Values from experiment

- ZnO (bulk): unit cell (measured) c = 5.21 Å
- Y3Ni0.40Fe4.20Si0.40O12 (Ia-3d, garnet): unit cell (measured) a = 12.34 Å
- CeFe11TiN (I4/mmm, ThMn12 type): unit cell (measured) a = 8.62 Å, c = 4.84 Å
- MoSi2 (C20 type): unit cell (measured) a = 3.21 Å, c = 7.88 Å